Laboratory data

When Sb (298.15 K) is measured, the density is 6696 kg/m³.
When Al (solid near melting temperature) is measured, the density is 2560 kg/m³.
Researchers measured BaFe12O19 (P63/mmc, magnetoplumbite, theoretical density from X-ray cell, 298 K) and found that its density is 5330 kg/m³.
When Al (800 K) is measured, the density is 2590 kg/m³.
Researchers measured Mn (α, 293 K) and found that its density is 7440 kg/m³.
Researchers measured Pb (approximate) and found that its density is 11320 kg/m³.
Researchers measured TiO2 (P42/mnm, rutile, calculated from lattice parameters) and found that its density is 4245 kg/m³.
Researchers measured W (293 K) and found that its density is 19360 kg/m³.
When TaC (Fm-3m, rock salt) is measured, the density is 14800 kg/m³.
When AgNO2 (298 K) is measured, the density is 4453 kg/m³.
Researchers measured Au0.8856Cu0.1144 (293 K) and found that its density is 18360 kg/m³.
Researchers measured Be (polycrystal, 1400 K) and found that its density is 1744 kg/m³.
When C (diamond, approximate, 293 K) is measured, the density is 3500 kg/m³.
When Be (298 K) is measured, the density is 1829 kg/m³.
When Pt0.697Ir0.303 (annealed, composition converted from wt%, 273.15 K) is measured, the density is 21740 kg/m³.
Researchers measured Pb (293 K) and found that its density is 11350 kg/m³.